[measured] K2PtBr4 (4f7/2, for Pt): core-level binding energy = 73.7 eV
[measured] FePd(CN)6 (Fm-3m, Prussian Blue type, 2p3/2, for Fe): core-level binding energy = 712.9 eV